Values from experiment

Q: What density has been measured for HfO2 (monoclinic)?
A: 10.3 g/cm³.

Q: What density has been measured for Zn7(OH)2(PO4)4(H2O)6 (hibbenite)?
A: 3.213 g/cm³.

Q: What density has been measured for Ca10(SiO4)(PO4)4(SO4)F2 (hexagonal, calculated from X-ray cell)?
A: 3.09 g/cm³.

Task: give the experimental result for Na2Co(SCN)4(H2O)8 (julienite, tetragonal, specific gravity of mineral).
Answer: density 1.65 g/cm³

Task: give the experimental result for Fe2O3 (hematite).
Answer: density 5.25 g/cm³

Q: What density has been measured for Pu (Fm-3m, δ, ccp, phase stable 590-726 K)?
A: 15.92 g/cm³.

Q: What density has been measured for Ta0.9Hf0.1C0.5 (P63/mmc, NiAs type)?
A: 14.76 g/cm³.

Q: What density has been measured for Cu3AsS4 (enargite)?
A: 4.4 g/cm³.

Task: give the experimental result for NiSO3(H2O)6 (P4/nbm, tetragonal).
Answer: density 1.825 g/cm³

Task: give the experimental result for BN (hexagonal, graphite-type).
Answer: density 2.27 g/cm³

Task: give the experimental result for HfN.
Answer: density 13.8 g/cm³

Q: What density has been measured for Th (298 K)?
A: 11.4 g/cm³.

Q: What density has been measured for CaAl2Si6O16(H2O)4 (yugawaralite, from X-ray cell)?
A: 2.22 g/cm³.

Q: What density has been measured for Mg2P2O7 (monoclinic)?
A: 3.06 g/cm³.

Task: give the experimental result for Ir (near STP).
Answer: density 22.562 g/cm³

Task: give the experimental result for HfB2 (hexagonal, theoretical density from lattice).
Answer: density 11.2 g/cm³

Q: What density has been measured for Al2(PO4)(VO4)(H2O)8 (schoderite)?
A: 1.92 g/cm³.

Q: What density has been measured for Mg7Si2O8(OH)6 (Phase A, calculated from crystal structure)?
A: 2.96 g/cm³.

Task: give the experimental result for SiO2 (quartz, specific gravity of mineral).
Answer: density 2.7 g/cm³

Q: What density has been measured for Na2S2 (P-62m, α, Na2O2 type)?
A: 2.01 g/cm³.

Q: What density has been measured for Pm2O3 (C2/m, B-form (monoclinic))?
A: 7.48 g/cm³.

Q: What density has been measured for NaCa4Al3Si5O19 (sarcolite, calculated from X-ray cell)?
A: 2.961 g/cm³.

Q: What density has been measured for B4C (pore-free)?
A: 2.52 g/cm³.

Q: What density has been measured for Sn?
A: 7.293 g/cm³.